Measured properties

Measurements on Tc (P63/mmc, A3 (hcp), shorter of two near-neighbour distances, for Tc-Tc, 298 K) yield a bond length of 2.703 Å.
Measurements on BaTi0.94Ce0.06O3 (for Ba-O) yield a bond length of 2.852 Å.
By experiment, one obtains for Xe (fcc, low temperature, for Xe-Xe) a bond length of 4.33 Å.
Measurements on CsSnCl3 (monoclinic, average of the three bonds in the pyramidal Sn(II) site, for Sn-Cl) yield a bond length of 2.52 Å.
Measurements on Zr (β (bcc), high-temperature phase, for Zr-Zr) yield a bond length of 3.1 Å.
Measurements on Pu5Os3 (I4/mcm, W5Si3 type, for Pu-Os) yield a bond length of 2.8 Å.
By experiment, one obtains for SbSBr (Pnma, BiSCl type, for Sb-S) a bond length of 2.49 Å.
By experiment, one obtains for RbMnCl3(H2O)2 (Pcca, α, for Mn-O) a bond length of 2.177 Å.
By experiment, one obtains for Ti2AlC (P63/mmc, H-phase (Cr2AlC type), shorter of two Ti-Ti distances, for Ti-Ti) a bond length of 2.92 Å.
Measurements on Mg2SiO4 (β, mean over M3 octahedron, for Mg-O) yield a bond length of 2.1 Å.
By experiment, one obtains for V2O5 (shorter of the listed distances for this pair, for V-O) a bond length of 1.577 Å.
By experiment, one obtains for AlN (P63mc, film, wurtzite, apical N neighbour, for Al-N, along c) a bond length of 1.917 Å.
By experiment, one obtains for BaAlSi3O8(OH) (cymrite, twelve equal Ba-O distances, for Ba-O) a bond length of 3.05 Å.
Measurements on Ba3Sc4O9 (R3, rhombohedral, average over ScO6 octahedra, for Sc-O) yield a bond length of 2.143 Å.
By experiment, one obtains for PbMoO4 (scheelite, for Mo-O) a bond length of 1.773 Å.
By experiment, one obtains for Se (P21/c, γ-Se8 (monoclinic), average within ring, for Se-Se, 293 K) a bond length of 2.334 Å.
Measurements on Mg2SiO4 (beta (modified spinel), mean of four bonds, tetrahedral Si site, for Si-O) yield a bond length of 1.651 Å.
Measurements on PuP (Fm-3m, NaCl type (B1), for Pu-P) yield a bond length of 2.832 Å.
Measurements on RuP2 (Pnnm, marcasite/loellingite type, two of the six cation-anion bonds, for Ru-P, 298 K) yield a bond length of 2.347 Å.
By experiment, one obtains for AlN (P63mc, wurtzite, three shorter bonds, for Al-N) a bond length of 1.885 Å.
By experiment, one obtains for CdMn2O4 (shortest of several Mn-O distances, for Mn-O) a bond length of 1.88 Å.
Measurements on MgAs4 (P41212, shortest Mg-As distance, for Mg-As) yield a bond length of 2.71 Å.
Measurements on AgI (zincblende, for Ag-I) yield a bond length of 2.8 Å.
Measurements on K2GeF6 (nine nearest F; three more at 3.01 A, for K-F) yield a bond length of 2.85 Å.